Laboratory data

composition & method & saturation moment per atom [μB] \\
\hline
Fe (film, 6 Å thick epitaxial (110) film on W(110), in 500 Oe, 300 K) & experiment & 1.8 \\
Mn1.15Fe1.85O4.0176 (ceramic, extrapolated to 0 K from 77-293 K, 0 K) & experiment & 0.59 \\